Measured properties

composition & method & density [g/cm³] \\
\hline
Ni (listed as specific gravity) & experiment & 8.9 \\
MgCO3 (294.6 K) & experiment & 2.98 \\
Cu3(MoO4)2(OH)2 (P21/c, lindgrenite, calculated from unit cell) & experiment & 4.31 \\
K2HgSnSe4 (tetragonal, calculated from the unit cell, 203 K) & experiment & 5.237 \\
Cu2Ba6NiSn4S16 (cubic, calculated from X-ray cell) & experiment & 4.342 \\
Cu (standard annealed copper, 293 K) & experiment & 8.89 \\
CaNd2(UO2)(CO3)4(OH)2(H2O)6 (shabaite-(Nd), measured specific gravity) & experiment & 3.13 \\
Sn (given as relative density, 293 K) & experiment & 7.31 \\
Y2GeO5 & experiment & 4.83 \\
TiN (face-centred cubic, 298 K) & experiment & 5.4 \\
CaMgSi2O6 (diopside) & experiment & 3.22 \\
SrF2 (Fm-3m, fluorite) & experiment & 4.24 \\
KCl (150 K) & experiment & 2.015 \\
Ni(NH3)6Br2 & experiment & 1.837 \\
Cu4Cl2(OH)6 (atacamite) & experiment & 3.7 \\
TiAl3 & experiment & 3.4 \\